Values from experiment

By experiment, one obtains for KNO3 (prismatic) a formation enthalpy of -119.46 kcal/mol.

Measurements on BaCO3 (amorphous) yield a formation enthalpy of -282.5 kcal/mol.